Measured properties

[measured] BaBiO3 (Fm-3m, powder, cubic double perovskite, 900 K): unit cell = a = 8.768 Å
[measured] ZnWO4 (monoclinic): unit cell = a = 4.68 Å, b = 5.73 Å, c = 4.95 Å
[measured] Ca9.18B6C0.36N11.64 (cubic): unit cell = a = 7.338 Å
[measured] InP (F-43m, zincblende, table headed low temperature): unit cell = a = 5.869 Å
[measured] CaTiO3 (orthorhombic perovskite, synthetic): unit cell = a = 5.37 Å, b = 7.64 Å, c = 5.44 Å
[measured] KFeSi3O8 (Fe-microcline): unit cell = a = 8.68 Å, b = 13.1 Å, c = 7.34 Å
[measured] Cs2GaH3(P2O7)2: unit cell = a = 5.076 Å, b = 7.976 Å, c = 16.898 Å
[measured] Mg3B2O(OH)4(PO4)2(H2O)6 (lüneburgite, monoclinic): unit cell = b = 7.553 Å
[measured] RbBr (Fm-3m, NaCl structure): unit cell = a = 6.868 Å
[measured] KAl3(SO4)2(OH)6 (R-3m, alunite): unit cell = a = 6.96 Å, c = 17.41 Å
[measured] Pd2MnSb (Fm-3m, L21, 298 K): unit cell = a = 6.419 Å
[measured] Pb2SiO4 (M' form): unit cell = a = 19.43 Å, b = 7.64 Å, c = 12.24 Å